Experiments find that SiO2 (α, 298.15 K) has a standard entropy of 41.48 J/(mol K). Experiment gives CuSO4(H2O)5 (chalcanthite, 298 K) a standard entropy of 305.3 J/(mol K). Experiment gives Na2SiO3 (298 K) a standard entropy of 113.9 J/(mol K). Experiment gives U3O8 (orthorhombic, 298 K) a standard entropy of 282.5 J/(mol K). Experiments find that NaAlSi2O6 (298 K) has a standard entropy of 133.47 J/(mol K). Experiment gives ScCl3 (298 K) a standard entropy of 121 J/(mol K). Experiment gives Li2O (cubic) a standard entropy of 38 J/(mol K). Experiments find that PuF3 (298.15 K) has a standard entropy of 126.11 J/(mol K). Experiments find that CdI2 (298 K) has a standard entropy of 158.4 J/(mol K). Experiment gives Li (Im-3m, bcc, 298.15 K) a standard entropy of 28.99 J/(mol K). Experiments find that Ag7TlSe4 (298 K) has a standard entropy of 676.7 J/(mol K). Experiments find that AlCl3(H2O)6 (298.15 K) has a standard entropy of 318 J/(mol K). Experiments find that BaO (298 K) has a standard entropy of 70.42 J/(mol K). Experiment gives ScF3 (298 K) a standard entropy of 92 J/(mol K). Experiment gives WSe2 (from 1460-1600 K data, uncertainty 33, 298 K) a standard entropy of 103.2 J/(mol K). Experiments find that Mg(NO3)2(H2O)6 (298 K) has a standard entropy of 451.9 J/(mol K). Experiment gives U (A, 298 K) a standard entropy of 50.374 J/(mol K). Experiment gives Ca4Al2(SO4)(OH)12(H2O)10 (AFm, 298 K) a standard entropy of 975 J/(mol K). Experiment gives Ta (298 K) a standard entropy of 41 J/(mol K). Experiments find that Ni3S2 (hexagonal, 298 K) has a standard entropy of 133.9 J/(mol K). Experiment gives CuSO4 (orthorhombic) a standard entropy of 109 J/(mol K). Experiment gives Sr(NO3)2(H2O)4 (298 K) a standard entropy of 369 J/(mol K). Experiment gives Pb2O(CO3) (298 K) a standard entropy of 202.9 J/(mol K). Experiment gives HgBr2 (298 K) a standard entropy of 170.3 J/(mol K). Experiments find that MgSe (298 K) has a standard entropy of 62.8 J/(mol K). Experiment gives S (rhombic, 298.15 K) a standard entropy of 32.07 J/(mol K). Experiment gives Ga (orthorhombic, 298.15 K) a standard entropy of 40.84 J/(mol K). Experiments find that SiC (298 K) has a standard entropy of 17 J/(mol K). Experiment gives AlN (hexagonal, 298 K) a standard entropy of 20.14 J/(mol K). Experiment gives Sm (trigonal) a standard entropy of 70 J/(mol K). Experiment gives W (Im-3m, bcc, 298 K) a standard entropy of 32.76 J/(mol K). Experiments find that MnSe (Fm-3m, α (B1), 298 K) has a standard entropy of 90.8 J/(mol K).